{"formula": "MnGa (P4/mmm, L1_0)", "source": "lab-measured", "magnetic order": "ferromagnetic"}
{"formula": "EuFe4P12 (Im-3, filled skutterudite)", "source": "lab-measured", "magnetic order": "ferromagnetic"}
{"formula": "Rb(Zn0.83Li0.10Mn0.07)4As3", "source": "lab-measured", "magnetic order": "ferromagnetic"}
{"formula": "Ba3NbFe3Si2O14 (langasite, helical, 120° in-plane triangles)", "source": "lab-measured", "magnetic order": "antiferromagnetic"}
{"formula": "Cs4O6", "source": "lab-measured", "magnetic order": "antiferromagnetic"}
{"formula": "Co80B10P10 (amorphous)", "source": "lab-measured", "magnetic order": "ferromagnetic"}
{"formula": "ErMn2 (P63/mmc, hexagonal Laves C14)", "source": "lab-measured", "magnetic order": "ferromagnetic"}
{"formula": "SmTi2Al20 (Fd-3m, CeCr2Al20 type)", "source": "lab-measured", "magnetic order": "antiferromagnetic"}
{"formula": "Rb2FeF5", "source": "lab-measured", "magnetic order": "antiferromagnetic"}
{"formula": "ErFeO3 (Pnma, perovskite-type, low temperature; G-mode Fe or Cr spins, C-mode Er spins)", "source": "lab-measured", "magnetic order": "antiferromagnetic"}
{"formula": "NdCoAsO (P4/nmm, polycrystal)", "source": "lab-measured", "magnetic order": "antiferromagnetic"}
{"formula": "Mn3Rh", "source": "lab-measured", "magnetic order": "antiferromagnetic"}